CePt4Ge12
Band gap: 0 eV

CeRuSi
Band gap: 0 eV